Experimental results

Measurements on (NH4)2SnBr6 yield a density of 3.5 g/cm³. Measurements on K2Ca2Mg(SO4)4(H2O)2 yield a density of 2.775 g/cm³. By experiment, one obtains for SiC (primarily alpha) a density of 3.21 g/cm³. By experiment, one obtains for InSb (F-43m, zincblende, 300 K) a density of 5.8 g/cm³.